Measured properties

Experiment gives TiP0.95 (hexagonal) a density of 3.95 g/cm³.
Experiments find that Ag2CdGeS4 (orthorhombic, calculated from X-ray cell) has a density of 4.827 g/cm³.
Experiments find that PrB6 (nominal MB6, borothermal reduction) has a density of 4.83 g/cm³.
Experiments find that Os has a density of 22.52 g/cm³.
Experiments find that Sr(NO3)2 (cubic, listed as specific gravity) has a density of 2.986 g/cm³.
Experiments find that CoO (Fm-3m, rock salt, X-ray density, 295 K) has a density of 6.394 g/cm³.
Experiments find that Au1.93La6Si2S14 (hexagonal, calculated from X-ray cell, 100 K) has a density of 5.238 g/cm³.
Experiment gives CsCd4Ga5Se12 (hexagonal, calculated from X-ray cell) a density of 5.322 g/cm³.